Reported measurements

Experiment gives Am (α, double hcp, 298 K) a unit cell of a = 3.468 Å, c = 11.241 Å.
Experiments find that CaCuAlSi2O6(OH)3 (papagoite) has a unit cell of a = 12.91 Å, b = 11.48 Å, c = 4.69 Å.